Measured properties

Ca3V10O28(H2O)17 (C2, at 589 nm, pascoite, least principal value) by measurement -> refractive index 1.775
Sr(NO2)2(H2O) (at 589 nm) by measurement -> refractive index 1.589
KH2AsO4 (wavelength within 546-633 nm, along c) by measurement -> refractive index 1.52
Al6Si2O13 by measurement -> refractive index 1.653
CsI (at 10000 nm, 80 K) by measurement -> refractive index 1.7566
K3UF7 (at 589 nm, least principal value) by measurement -> refractive index 1.41
ZnS (F-43m, at 633 nm, sphalerite) by measurement -> refractive index 2.35
ZnCO3 (R-3c, at 431 nm, smithsonite, natural, about 1 wt% Fe, Mg, Ca oxides, in the basal plane) by measurement -> refractive index 1.874
P2O5 (amorphous, glass) by measurement -> refractive index 1.5
KFe3AlSi3O10(OH)2 (C2/m, at 589 nm, annite-1M, synthetic end-member, greatest principal value) by measurement -> refractive index 1.697
GaSb (F-43m, sphalerite, average between LO phonon and gap (n infinity), 298 K) by measurement -> refractive index 3.8
K2S2O8 (triclinic) by measurement -> refractive index 1.4669